Reported measurements

CrB2 (298 K) | experimental | work function 3.2 eV
Ni | experimental | work function 5.42 eV
Re ((0001) face, highest value quoted for this orientation) | experimental | work function 5.5 eV
Lu | experimental | work function 3.14 eV